{"formula": "NiTa2O6 (ceramic, microwave frequency)", "source": "measured", "static permittivity": 25}
{"formula": "KBr (Fm-3m, NaCl type)", "source": "measured", "static permittivity": 4.9}
{"formula": "Sm0.5Li0.3Na0.2TiO3 (perovskite, at 10 GHz)", "source": "measured", "static permittivity": 75}
{"formula": "TiO2 (film, sol-gel film calcined at 600 C, approximate)", "source": "measured", "static permittivity": 60}